Reported measurements

By experiment, one obtains for CdSe a spin-orbit splitting of the valence band of 423 meV. Measurements on CuCl yield a spin-orbit splitting of the valence band of 71 meV. Measurements on GaInP2 (film, split-off to uppermost valence band, CuPt-B order parameter 0.23, 298 K) yield a spin-orbit splitting of the valence band of 95 meV. Measurements on AlN (P63mc, film, wurtzite, from exciton energies of strained films, interpolated to zero strain) yield a spin-orbit splitting of the valence band of 16 meV. Measurements on Ge (approximate, at the direct absorption edge) yield a spin-orbit splitting of the valence band of 300 meV. By experiment, one obtains for ZnO (P63mc, wurtzite, quasi-cubic model, crystal-field splitting separate) a spin-orbit splitting of the valence band of -8.7 meV. Measurements on CuCl (F-43m, zincblende, magnitude; inverted order, Γ7 above Γ8) yield a spin-orbit splitting of the valence band of 68 meV.